Q: What density has been measured for NaIO3?
A: 4.28 g/cm³.

Q: What density has been measured for Au (293 K)?
A: 19.31 g/cm³.